Laboratory data

When NiCr2O4 (spinel) is measured, the Curie temperature is 74 K.

Researchers measured NdFe10SiC0.5 (I41/amd, BaCd11 type) and found that its Curie temperature is 410 K.

Researchers measured FeCr2O4 (spinel) and found that its Curie temperature is 90 K.

Researchers measured BaRuO3 (perovskite) and found that its Curie temperature is 50 K.